According to lab measurements, Pt0.8987Ir0.1013 has a melting point of 1780 °C.
According to lab measurements, IrF6 has a melting point of 44.1 °C.
According to lab measurements, LaCl3 has a melting point of 860 °C.
According to lab measurements, TiC has a melting point of 2940 °C.
According to lab measurements, SiBr4 (molecular lattice) has a melting point of 5 °C.
According to lab measurements, Li8Pb3 (incongruent) has a melting point of 642 °C.
In the laboratory, Rb4Cu16I7Cl13 (cubic) shows a melting point of 234 °C.
According to lab measurements, Ta has a melting point of 2990 °C.
In the laboratory, U (γ, body-centered cubic) shows a melting point of 1132.3 °C.
In the laboratory, Cu (polycrystal, oxygen-free copper, 99.9%, typical wrought) shows a melting point of 1083 °C.
According to lab measurements, HgCl2 (Pnma, orthorhombic) has a melting point of 277 °C.
According to lab measurements, Ca2MgSi2O7 has a melting point of 1454 °C.
According to lab measurements, BF3 has a melting point of -128 °C.
In the laboratory, NiS (hexagonal) shows a melting point of 976 °C.
In the laboratory, Li2K10Si7O20 shows a melting point of 880 °C.
According to lab measurements, CsHg2 has a melting point of 208 °C.